What is the band gap of Dy2O2Bi? It has none, as it is a metal. The band gap of Dy is 0 eV, as it is metallic.